Reported measurements

composition & method & magnetic order \\
\hline
MnCO3 (canted, weak spontaneous magnetisation below Néel temperature) & experiment & antiferromagnetic \\
YCo2.5Cu1.5B & experiment & ferromagnetic \\
FePt3 (cubic) & experiment & antiferromagnetic \\
CeOs4Sb12 (skutterudite, zero magnetic field, below 0.9 K) & experiment & antiferromagnetic \\
Cs2AgF4 & experiment & ferromagnetic \\
La0.67Sr0.33MnO3 (rhombohedral) & experiment & ferromagnetic \\
Gd5Si4 (orthorhombic) & experiment & ferromagnetic \\
Fe (bcc (alpha)) & experiment & ferromagnetic \\
Pb(Fe0.5Nb0.5)O3 (powder, canted, weak residual moment) & experiment & antiferromagnetic \\
MnCrAlO4 (Fd-3m, spinel) & experiment & ferrimagnetic \\
Fe7S8 (NiAs type with ordered Fe vacancies) & experiment & ferrimagnetic \\
Co2B (tetragonal) & experiment & ferromagnetic \\